Values from experiment

Q: What heat capacity has been measured for B4C (ceramic)?
A: 53.15 J/(mol K).

Task: give the experimental result for SrTiO3 (cubic, 300 K).
Answer: heat capacity 100 J/(mol K)

Q: What heat capacity has been measured for Zn2TiO4 (298.15 K)?
A: 137.3 J/(mol K).

Q: What heat capacity has been measured for Ag (293 K)?
A: 25.5 J/(mol K).